Measured properties

When FeSO4(H2O)7 (P21/c, melanterite) is measured, the melting point is 64 °C. Researchers measured Cu3AsS4 (enargite) and found that its melting point is 671 °C.